Experimental results

compound & method & optical gap [eV] \\
\hline
V2O5 (orthorhombic, E parallel c, along c) & experiment & 2.17 \\
AlN (P63mc, film, wurtzite, lowest excitonic transition energy, not corrected for exciton binding, nearly strain-free, spectroscopic ellipsometry, along c, 15 K) & experiment & 6.05 \\